| compound | unit cell, experimental |
|---|---|
| ZrAl3 (I4/mmm, ZrAl3 type) | a = 4.01 Å, c = 17.32 Å |
| H3PO4(H2O)0.5 (monoclinic) | a = 7.92 Å, b = 12.99 Å, c = 7.47 Å |
| La3InS6 (La3InS6 type) | c = 4.08 Å |
| Th3P4 (I-43d, Th3P4 type) | a = 8.62 Å |